Values from experiment

[experimental] Pa (body-centred tetragonal, 298 K): unit cell = a = 3.92 Å, c = 3.24 Å
[experimental] Ge40Te5.3I8 (type-I clathrate): unit cell = a = 10.815 Å